Reported measurements

As measured, CdTe (cubic, heavy holes) is found to have a hole mass of 0.84 m_e.

As measured, ZnO (P63mc, wurtzite, A and B valence bands, along c) is found to have a hole mass of 0.59 m_e.

As measured, GaP (p-type, cyclotron mass, B along [111], light holes, 77 K) is found to have a hole mass of 0.18 m_e.

As measured, CdSe (P63mc, wurtzite, B valence band, in the basal plane) is found to have a hole mass of 0.9 m_e.